Reported measurements

composition, source, thermal conductivity [W/(m K)]
"TiZrHf(P2O7)3 (metal pyrophosphate structure, 300 K)", measured, 0.78
"Ni0.889Cr0.111 (90 Ni, 10 Cr, taken as weight percent, 473 K)", measured, 20.9
"Gd3Ga5O12 (Nd,Cr-codoped)", measured, 7.1
"Nd2S3 (β, 300 K)", measured, 1.3
BeO (80 K), measured, 6700
"Al2O3 (ceramic, typical value, 1473 K)", measured, 6.28
"Bi2Se3 (R-3m, rhombohedral)", measured, 1.7
"Al2O3 (ceramic, density 3.5 g/cm3, not fully dense, 1073 K)", measured, 7.6